formula & method & electron mobility [cm²/(V s)] \\
\hline
CsPbI3 (1D perovskite) & experiment & 44.3 \\
InSb (typical value, depends on purity, 298 K) & experiment & 77000 \\
ZnSiP2 (I-42d, chalcopyrite) & experiment & 100 \\
ZnO (film, 7e+19 carriers per cm³, Ga-doped, n-type, sputtered, not annealed, Hall) & experiment & 1.2 \\
GaN (P63mc, wurtzite, intrinsic or unintentionally doped, 300 K) & experiment & 1000 \\
Ge (Hall, 300 K) & experiment & 3300 \\
C (diamond) & experiment & 2400 \\
GaP (300 K) & experiment & 140 \\